compound & method & Curie temperature [K] \\
\hline
Y3Co11B4 & experiment & 353 \\
CoCuFeMnNi (fcc) & experiment & 395 \\